Laboratory data

Researchers measured C (graphite, limit as T approaches 0 K) and found that its Debye temperature is 420 K.

When Re is measured, the Debye temperature is 262 K.

When LaFe4As12 (Im-3, filled skutterudite, Debye term for 16 Fe4As12 atoms, La as Einstein oscillator, calorimetric) is measured, the Debye temperature is 373 K.

When Zn (from low-temperature T^3 heat capacity, calorimetric) is measured, the Debye temperature is 327 K.

Researchers measured Pt (low-temperature limit, calorimetric) and found that its Debye temperature is 229 K.

Researchers measured Ba8In16Ge30 (type-I clathrate, resistivity) and found that its Debye temperature is 300 K.

Researchers measured Fe (elastic, 300 K) and found that its Debye temperature is 464 K.

When KBr (fitted to heat capacity curve, calorimetric) is measured, the Debye temperature is 177 K.

When Al (fcc, at T near the Debye temperature, diffraction) is measured, the Debye temperature is 382 K.

When Sn (tetragonal, low-temperature limit (0 K), calorimetric) is measured, the Debye temperature is 198 K.

Researchers measured Ce (calorimetric) and found that its Debye temperature is 179 K.

When Sc (low-temperature value) is measured, the Debye temperature is 360 K.